Measured properties

LiNbO3 (at 633 nm, largest component) | experimental | Pockels coefficient 32.6 pm/V
Sr0.5Ba0.5Nb2O6 (effective transverse coefficient r_c) | experimental | Pockels coefficient 210 pm/V
Sr0.5Ba0.5Nb2O6 (at 633 nm, tungsten bronze, effective rc = r33-(no/ne)^3 r13, unclamped) | experimental | Pockels coefficient 205 pm/V
KNbO3 (at 632.8 nm, r13, clamped, 298 K) | experimental | Pockels coefficient 20.1 pm/V
KNbO3 (at 632.8 nm, r33, clamped) | experimental | Pockels coefficient 35 pm/V
LiTaO3 (ferroelectric, 3m, r51 = r42, clamped) | experimental | Pockels coefficient 20 pm/V
ZnO (at 3390 nm, hexagonal, r13, clamped) | experimental | Pockels coefficient 0.96 pm/V
LiNbO3 (at 633 nm, r33, clamped and unclamped equal, absolute value, congruent, doped 1.5 mol% ZrO2) | experimental | Pockels coefficient 28.8 pm/V
KH2PO4 (r63, 298 K) | experimental | Pockels coefficient 10.6 pm/V
LiNbO3 (at 633 nm, r22, clamped, at 50-86 MHz, single domain) | experimental | Pockels coefficient 3.4 pm/V
K0.6Li0.4NbO3 (r13) | experimental | Pockels coefficient 8.9 pm/V
LiNbO3 (trigonal (3m), r22, high frequency) | experimental | Pockels coefficient 3.4 pm/V
LiTaO3 (at 633 nm, trigonal 3m, r22, clamped) | experimental | Pockels coefficient 1 pm/V
GaP (r41) | experimental | Pockels coefficient -1.1 pm/V
LiNbO3 (R3c, effective rc = (ne/no)^3 r33 - r13, unclamped, light along x2) | experimental | Pockels coefficient 17 pm/V
Ba0.7Sr0.3TiO3 (film, effective linear coefficient r_c) | experimental | Pockels coefficient 125 pm/V